The band gap of Bi₃Sr is 0 eV, as it is metallic.

The band gap of BiCu is 0 eV, as it is metallic.